{"formula": "B4C (ceramic, 99.9% dense, 298 K)", "source": "lab-measured", "Vickers hardness [GPa]": 33.5}
{"formula": "BN (ceramic, α, micro-hardness)", "source": "lab-measured", "Vickers hardness [GPa]": 0.1}
{"formula": "MoSi2 (I4/mmm, polycrystal, C11b, hot-pressed at 1600 C, grain size 15.3 um)", "source": "lab-measured", "Vickers hardness [GPa]": 9.87}
{"formula": "Al2O3 (sapphire, 1 kgf load)", "source": "lab-measured", "Vickers hardness [GPa]": 17.4}
{"formula": "Al2O3 (ceramic, spark plasma sintered, fine-grained, 298 K)", "source": "lab-measured", "Vickers hardness [GPa]": 20}
{"formula": "Ti (hcp, Meyer hardness, 1.08 HV, load about 2 N)", "source": "lab-measured", "Vickers hardness [GPa]": 1.112}
{"formula": "Cr2O3 (film, plasma-sprayed coating, 2.7% porosity, 300 g load)", "source": "lab-measured", "Vickers hardness [GPa]": 14}
{"formula": "Si (Fd-3m, diamond cubic, 1073 K)", "source": "lab-measured", "Vickers hardness [GPa]": 1}